Measured properties

- CaSO4 (at 589 nm, anhydrite, least principal value): refractive index (lab-measured) 1.57
- SiO2 (amorphous, at 193.583 nm, fused quartz, 291 K): refractive index (lab-measured) 1.56
- SnO2 (at 589 nm): refractive index (lab-measured) 1.997
- ThO2 (film, sol-gel dip coating, visible): refractive index (lab-measured) 1.93
- CaBePO4(OH) (at 589 nm, hydroxyl-herderite, brown natural crystal, 0.20% F, least principal value): refractive index (lab-measured) 1.61
- Cu (film, at 9537 nm): refractive index (lab-measured) 10.8
- Nd0.05Y0.95Al3(BO3)4 (at 578 nm, along c): refractive index (lab-measured) 1.706
- Mg(OH)2 (at 589 nm, greatest principal value): refractive index (lab-measured) 1.585
- MnCO3 (R-3c, at 589 nm, rhodochrosite, typical natural crystal, varies with composition, along c): refractive index (lab-measured) 1.597
- SiO2 (amorphous, at 336564 nm, vitreous silica, at 29.712 cm-1): refractive index (lab-measured) 1.93
- Ca4B6O8Cl(OH)9 (at 589 nm, solongoite, middle principal value): refractive index (lab-measured) 1.51
- Zn4Si2O7(OH)2(H2O) (at 589 nm, hemimorphite, yellow light, greatest principal value): refractive index (lab-measured) 1.636
- LiNbO3 (R3c, at 633 nm, congruent composition, Li/Nb = 0.944, along c): refractive index (lab-measured) 2.203
- Se (amorphous, film, at 240 nm): refractive index (lab-measured) 1.881
- CaAl2(Al2Si2O10)(OH)2 (at 589 nm, margarite, greatest principal value): refractive index (lab-measured) 1.647
- TeO2 (at 532.1 nm, paratellurite, in the basal plane, 298 K): refractive index (lab-measured) 2.3001
- SiO2 (amorphous, at 1470 nm, vitreous silica, type III silica, 1101 K): refractive index (lab-measured) 1.454
- Al2O3 (sapphire, infrared window): refractive index (lab-measured) 1.7
- Zn2SiO4 (R-3, at 589 nm, willemite, approximate, along c): refractive index (lab-measured) 1.719
- CdS (at 625 nm, in the basal plane, 293 K): refractive index (lab-measured) 2.467
- LiMn0.6Fe0.4PO4 (at 589 nm, lithiophilite, greatest principal value): refractive index (lab-measured) 1.688
- CuSO4 (at 589 nm, 298 K): refractive index (lab-measured) 1.733
- BaTiO3 (at 546 nm, ferroelectric perovskite, 4mm, along c): refractive index (lab-measured) 2.37
- SiO2 (amorphous, at 3300 nm): refractive index (lab-measured) 1.412
- YVO4 (I41/amd, at 1300 nm, zircon, along c): refractive index (lab-measured) 2.1554
- SiO (at 633 nm): refractive index (lab-measured) 1.96
- BeCaF4 (at 589 nm, greatest principal value): refractive index (lab-measured) 1.393
- Na3MgCl(CO3)2 (Fd-3, at 589 nm, northupite, natural crystals): refractive index (lab-measured) 1.5144
- LiNb0.03Ta0.97O3 (at 632.8 nm, along c, 293 K): refractive index (lab-measured) 2.1829
- AsS (at 589 nm, realgar, natural mineral, least principal value): refractive index (lab-measured) 2.538
- KHo(SO4)2(H2O) (P21/c, at 488 nm, greatest principal value, 298 K): refractive index (lab-measured) 1.6
- Na0.702Ca0.298Al1.298Si2.702O8 (at 589 nm, plagioclase (oligoclase), high-temperature, middle principal value): refractive index (lab-measured) 1.5483